compound	density (measured) [g/cm³]
NiSeO4(H2O)6 (P41212, NiSO4.6H2O type, X-ray density)	2.3
Au0.744Cu0.256 (composition converted from percent taken as weight)	17
Lu1.8Y0.2SiO5 (Ce-doped scintillator)	7.1
Zr41.2Ti13.8Ni10Cu12.5Be22.5 (amorphous, bulk metallic glass)	6
Ni3S2 (R32, heazlewoodite, measured specific gravity, natural mineral)	5.8
Ge12In2Te15 (cubic, quenched from 590 C)	6.3
Cu3Se2 (P21212, umangite)	6.4
Sm2O3 (cubic)	7.3
Mn3Al2Si3O12 (Ia-3d, garnet)	4.2
Cu (polycrystal, hard-drawn, from specific gravity)	8.9
BaS	4.3
CdSiP2 (chalcopyrite)	4
Ca(La0.5Ta0.5)O3 (perovskite-type)	6.1
CdAl2Se4 (tetragonal, chalcopyrite type, experimental)	4.5
HgS (metacinnabar, artificial, 298 K)	7.6
Sb2S3 (stibnite)	4.5